Measured properties

| compound | unit cell, lab-measured |
|---|---|
| SrFI (P4/nmm, PbFCl type) | a = 4.253 Å, c = 8.833 Å |
| Mo5TeO16 (monoclinic) | a = 10.038 Å, b = 14.431 Å, c = 8.162 Å |
| Cs4Ni3F10 | a = 6.158 Å, b = 14.514 Å, c = 13.736 Å |
| Nd0.5Ca0.2Sr0.3MnO3 (polycrystal, orthorhombic perovskite) | a = 5.419 Å, b = 7.64 Å, c = 5.414 Å |